## CaCu3Ge4O12 (Im-3, CaCu3Mn4O12 type, for Ge-O)
Experimental results
bond length: 1.895 Å